SrHBr (P4/nmm, PbFCl type) | measured | unit cell a = 4.246 Å, c = 7.276 Å
Co2ZrAl (298 K) | measured | unit cell a = 6.082 Å
LiF | measured | unit cell a = 4.028 Å
CdCu3Ti4O12 (ceramic) | measured | unit cell a = 7.384 Å
SiO2 (P41212, α-cristobalite, 303 K) | measured | unit cell a = 4.969 Å, c = 6.926 Å
Sr3MgIrO6 (R-3c, powder, K4CdCl6 type) | measured | unit cell a = 9.666 Å, c = 11.103 Å
Cu9Al4 (γ1, cubic) | measured | unit cell a = 8.71 Å
Pd3Ti (P63/mmc, DO24) | measured | unit cell a = 5.489 Å, c = 8.964 Å
Sr2Co2O5 (brownmillerite) | measured | unit cell b = 5.574 Å
Na0.76K0.04Ba0.2Nb0.72Sb0.08Ti0.2O3 (ceramic, cubic, 298 K) | measured | unit cell a = 3.944 Å
KNiF3 (Pm-3m, cubic perovskite) | measured | unit cell a = 4.012 Å
CuYbPbSe3 (orthorhombic) | measured | unit cell a = 10.407 Å